Values from experiment

KNbO3 | lab-measured | piezoelectric coefficient e15 5.2 C/m²
Ba0.4Na0.2NbO3 (mm2) | lab-measured | piezoelectric coefficient e15 2.4 C/m²
Pb(Mg0.2167Nb0.4333Ti0.35)O3 (ceramic, poled, 298 K) | lab-measured | piezoelectric coefficient e15 28 C/m²
LiGaO2 (orthorhombic, class 2mm) | lab-measured | piezoelectric coefficient e15 -0.3 C/m²
CdS (P63mc, wurtzite) | lab-measured | piezoelectric coefficient e15 -0.2 C/m²
BaTiO3 (ceramic, poled ceramic) | lab-measured | piezoelectric coefficient e15 11 C/m²
(Pb0.94Sr0.06)(Ti0.47Zr0.53)O3 (ceramic, poled, derived from measured d and compliances, 298 K) | lab-measured | piezoelectric coefficient e15 13 C/m²